| formula | bond length [Å], experimental |
|---|---|
| Pu (I4/mmm, δ', from linear fit to measured data, high purity, for Pu-Pu, 723 K) | 3.242 |
| Se (amorphous, for Se-Se) | 2.35 |